## Ti (P63/mmc, hcp, 298 K)
Measured results
unit cell: a = 2.96 Å